Laboratory data

## Ar (Fm-3m, fcc, 10 K)
Measured results
elastic constant C44: 2.25 GPa

## Pb (Fm-3m, fcc, adiabatic, approximate, 298 K)
Measured results
elastic constant C44: 14.7 GPa

## LiF (Fm-3m, rock-salt, 293 K)
Measured results
elastic constant C44: 63 GPa

## Ta (cubic, adiabatic, 298 K)
Measured results
elastic constant C44: 82 GPa

## GaP (F-43m, cubic ZnS structure)
Measured results
elastic constant C44: 70.5 GPa

## Pd (293 K)
Measured results
elastic constant C44: 71.37 GPa

## RbI (295 K)
Measured results
elastic constant C44: 2.8 GPa

## InAs (F-43m, cubic ZnS structure)
Measured results
elastic constant C44: 39.6 GPa